Experimental results

Q: What core-level binding energy has been measured for Tl2O3 (4f7/2, scraped in vacuum, for Tl)?
A: 117.4 eV.

Task: give the experimental result for BiOI (Bi 4f7/2, (001)-oriented nanosheets, for Bi).
Answer: core-level binding energy 159.52 eV

Q: What core-level binding energy has been measured for K2TaF7 (2p3/2, charging-corrected, relative to vacuum, for K)?
A: 298.2 eV.

Q: What core-level binding energy has been measured for Ho2O3 (5s, for Ho)?
A: 51 eV.

Q: What core-level binding energy has been measured for NiO (film, O 1s, nanocrystalline film after PbI2 deposition, for O)?
A: 529.6 eV.

Task: give the experimental result for Se (3p1/2, for Se).
Answer: core-level binding energy 166.5 eV

Task: give the experimental result for W (5p3/2, for W).
Answer: core-level binding energy 37.2 eV

Task: give the experimental result for Mn (2p3/2, for Mn).
Answer: core-level binding energy 638.6 eV